{"formula": "ZnS (hexagonal, along c, 293 K)", "source": "experimental", "longitudinal speed of sound [km/s]": 5.6}
{"formula": "NaClO3 (cubic, along [110], 298 K)", "source": "experimental", "longitudinal speed of sound [km/s]": 4.2}
{"formula": "Ni2SiO4 (Fd-3m, polycrystal, spinel, sample density 5.12 g/cm3)", "source": "experimental", "longitudinal speed of sound [km/s]": 8.2}
{"formula": "Co", "source": "experimental", "longitudinal speed of sound [km/s]": 5.7}
{"formula": "Na0.42Ca0.58Al1.58Si2.42O8 (plagioclase, along [101])", "source": "experimental", "longitudinal speed of sound [km/s]": 7}
{"formula": "CaSnO3 (polycrystal, orthorhombic)", "source": "experimental", "longitudinal speed of sound [km/s]": 7}
{"formula": "SiO2 (quartz)", "source": "experimental", "longitudinal speed of sound [km/s]": 6}
{"formula": "MgAl2O4 (spinel)", "source": "experimental", "longitudinal speed of sound [km/s]": 9.9}